Values from experiment

Na0.38K0.008Ca0.612Al1.612Si2.388O8 (at 589 nm, labradorite, natural sample, formula from mol% Ab-An-Or, least principal value) | measured | refractive index 1.56
NaCaB5O8(OH)2(H2O)3 (P21/c, at 589 nm, tuzlaite, middle principal value) | measured | refractive index 1.544
CaTiO3 (at 590 nm) | measured | refractive index 2.34
ZnCs2(SO4)2(H2O)6 (at 589 nm, middle principal value, 298 K) | measured | refractive index 1.5048
Ca5(PO4)3Cl (at 589 nm, chlorapatite, natural mineral, yellow, Japan, in the basal plane) | measured | refractive index 1.658
FeSi2 (film, at 253 nm, defect CsCl, metallic phase, epitaxial on Si) | measured | refractive index 1.989
AlAs (at the photon energy of the band gap, 298 K) | measured | refractive index 3.178
ZrSiO4 | measured | refractive index 1.94
ZnO (P63mc, at 589 nm, zincite, natural mineral, often Mn-bearing, in the basal plane) | measured | refractive index 2.013
ZnS (visible to near-IR) | measured | refractive index 2.35
YVO4 (I41/amd, at 1064 nm, Nd-doped laser crystal, along c) | measured | refractive index 2.1652
CaMgSi2O6 (at 589 nm, diopside, natural mineral, Richville, New York, greatest principal value) | measured | refractive index 1.7
NaNO3 (at 589 nm, in the basal plane) | measured | refractive index 1.59
Rb2Cu(SO4)2(H2O)6 (monoclinic, greatest principal value) | measured | refractive index 1.504
Na4SiO4 (at 589 nm, α (high temperature), greatest principal value) | measured | refractive index 1.537
As2O3 (at 671 nm, arsenolite) | measured | refractive index 1.748
Al2O3 (at 2.14138e+06 nm, alumina, at 140 GHz) | measured | refractive index 3.108
MnSO3(H2O)3 (Pnma, at 589 nm, gravegliaite, middle principal value) | measured | refractive index 1.596
NaLiSi2O5(H2O)2 (C2/c, at 589 nm, silinaite, greatest principal value) | measured | refractive index 1.518
SrO (Fm-3m, at 535 nm, rock-salt) | measured | refractive index 1.88
Ni (at 589 nm, 300 K) | measured | refractive index 1.85
NaH (Fm-3m, at 589 nm, B1) | measured | refractive index 1.47
Ar (at 488 nm, solid, 60 K) | measured | refractive index 1.29
LiTaO3 (at 632.8 nm, stoichiometric, along c) | measured | refractive index 2.1737